composition, source, standard entropy [J/(mol K)]
Li3N (298.15 K), experimental, 65.7
"Th(NO3)4(H2O)5 (orthorhombic, 298 K)", experimental, 543.21
"HgS (black, 298 K)", experimental, 88.7
Nb2C (298 K), experimental, 64.015
Pb3(VO4)2 (298 K), experimental, 354
WO2 (298 K), experimental, 50.52
"B (β, 298.15 K)", experimental, 5.9
TlCl (298 K), experimental, 111